Laboratory data

Al2SiO5 (kyanite, 298 K) | measured | formation enthalpy -2593.1 kJ/mol
SrH2 (orthorhombic, 298 K) | measured | formation enthalpy -180.5 kJ/mol
Sm2O3 (Ia-3, C-type cubic (bixbyite), 298 K) | measured | formation enthalpy -1830 kJ/mol
Sb4O6 (solid II, 298 K) | measured | formation enthalpy -1440.6 kJ/mol
InCl (α, 298 K) | measured | formation enthalpy -186.19 kJ/mol
BeAlSiO4(OH) (euclase, 298 K) | measured | formation enthalpy -2533 kJ/mol
Mg3(AsO4)2 (298 K) | measured | formation enthalpy -3092.8 kJ/mol
CuO (298 K) | measured | formation enthalpy -154.9 kJ/mol